Reported measurements

Task: give the experimental result for Cu2(OH)AsO4 (P21/c, at 589 nm, olivenite, middle principal value).
Answer: refractive index 1.81

Task: give the experimental result for MnTiO3 (at 589 nm, pyrophanite, relative to air, in the basal plane).
Answer: refractive index 2.481

Q: What refractive index has been measured for BaBr2(H2O)2 (at 589 nm, monoclinic, middle principal value)?
A: 1.727.

Task: give the experimental result for Au (at 650 nm, 298 K).
Answer: refractive index 0.166

Task: give the experimental result for NH4HF2 (at 589 nm, solid, anisotropic crystal).
Answer: refractive index 1.39

Q: What refractive index has been measured for PbTe (at 1240 nm)?
A: 4.55.

Task: give the experimental result for SrAl2(CO3)2(OH)4(H2O) (Pnma, at 589 nm, strontiodresserite, least principal value).
Answer: refractive index 1.51

Task: give the experimental result for CaSiO3 (at 589 nm, wollastonite, single value).
Answer: refractive index 1.63

Task: give the experimental result for Ho2O3.
Answer: refractive index 1.96

Q: What refractive index has been measured for Al2O3 (at 706.5 nm, ruby, Cr-doped (ruby), in the basal plane, 295 K)?
A: 1.763.

Task: give the experimental result for Al(OH)3 (at 589 nm, gibbsite, single listed index).
Answer: refractive index 1.566

Task: give the experimental result for MnO (manganosite, red light).
Answer: refractive index 2.16